Reported measurements

| compound | refractive index, measured |
|---|---|
| Mg2(B6O7(OH)6)2(H2O)9 (P21/c, at 589 nm, admontite, least principal value) | 1.442 |
| NaNO3 (at 589 nm, trigonal, in the basal plane, 298 K) | 1.587 |